Values from experiment

composition & method & bulk modulus [GPa] \\
\hline
TmTe (298 K) & experiment & 46.5 \\
FeO (wüstite, isothermal, pressure derivative assumed 4) & experiment & 142 \\
Mo (from measured single-crystal stiffnesses, 180 K) & experiment & 269.9 \\
NaBr (cubic, from single-crystal elastic constants, 295 K) & experiment & 21.1 \\
Al2O3 (R-3c, α-Al2O3, adiabatic, Hill average of single-crystal constants, 300 K) & experiment & 252.06 \\
Cu2O (Pn-3m, powder, cuprite, isothermal) & experiment & 131 \\
Te (298 K) & experiment & 23.3 \\
NaI & experiment & 14.7 \\